Values from experiment

## LaCo0.2Mn0.8O3 (perovskite)
Lab-measured results
magnetic order: ferromagnetic

## Tl2MnF5(H2O)
Lab-measured results
magnetic order: antiferromagnetic